Measured properties

Experiment gives KCl (302.4 K) a thermal conductivity of 0.0662 W/(cm K).

Experiments find that B4C (ceramic, hot-pressed, density 2.5 g/cm3, 390.2 K) has a thermal conductivity of 0.278 W/(cm K).

Experiment gives GaSb (n-type, 300 K) a thermal conductivity of 0.33 W/(cm K).

Experiments find that SiC (ceramic, sintered with about 1% Be additive, 298 K) has a thermal conductivity of 2.7 W/(cm K).

Experiments find that Cu (annealed) has a thermal conductivity of 3.88 W/(cm K).

Experiments find that SiC (3C) has a thermal conductivity of 4.5 W/(cm K).

Experiments find that C (graphite, along c, 500 K) has a thermal conductivity of 0.05 W/(cm K).

Experiments find that Fe (purity at least 99.9%, 80 K) has a thermal conductivity of 1.68 W/(cm K).

Experiment gives Pt (purity at least 99.9%, 8 K) a thermal conductivity of 12.9 W/(cm K).

Experiments find that In0.65Ga0.35As0.79P0.21 (300 K) has a thermal conductivity of 0.037 W/(cm K).

Experiment gives CdTe (300 K) a thermal conductivity of 0.07 W/(cm K).

Experiments find that W (solid at melting point, 3653 K) has a thermal conductivity of 0.895 W/(cm K).

Experiment gives Ga0.7In0.3As (polycrystal, 700 K) a thermal conductivity of 0.032 W/(cm K).

Experiments find that C (graphite, pyrolytic, typical value, along c, 1000 K) has a thermal conductivity of 0.025 W/(cm K).

Experiments find that Ga0.35In0.65As (polycrystal, 700 K) has a thermal conductivity of 0.031 W/(cm K).

Experiment gives BeO (1823 K) a thermal conductivity of 0.162 W/(cm K).

Experiment gives Cu (291 K) a thermal conductivity of 3.939 W/(cm K).

Experiments find that U3Si (298 K) has a thermal conductivity of 0.15 W/(cm K).

Experiment gives Ti a thermal conductivity of 0.2 W/(cm K).

Experiments find that Al2O3 (specimen density and purity not shown, 1473.2 K) has a thermal conductivity of 0.0535 W/(cm K).

Experiments find that MoSi2 (I4/mmm, tetragonal, 300 K) has a thermal conductivity of 0.485 W/(cm K).

Experiment gives Tm (along b, 298 K) a thermal conductivity of 0.14 W/(cm K).

Experiment gives SiC (4H) a thermal conductivity of 4.5 W/(cm K).

Experiments find that CdTe (F-43m, zincblende, 77 K) has a thermal conductivity of 0.4 W/(cm K).

Experiment gives Si (crystalline, 300 K) a thermal conductivity of 1.5 W/(cm K).

Experiments find that ZnSO4(H2O)7 (0.25 wt% FeSO4·7H2O impurity, first cooling run, 8 K) has a thermal conductivity of 1.264 W/(cm K).

Experiments find that AlN (grown by sublimation, 300 K) has a thermal conductivity of 2.5 W/(cm K).

Experiment gives LiAlSi4O10 (petalite, specimen details and porosity not reported, 328.6 K) a thermal conductivity of 0.0266 W/(cm K).

Experiments find that GaAs (n+, highly doped) has a thermal conductivity of 0.4 W/(cm K).

Experiments find that SiC (3C, 298 K) has a thermal conductivity of 5 W/(cm K).

Experiments find that Si (solid near its melting point) has a thermal conductivity of 0.19 W/(cm K).

Experiments find that SiO2 (amorphous, film, thermally grown oxide) has a thermal conductivity of 0.014 W/(cm K).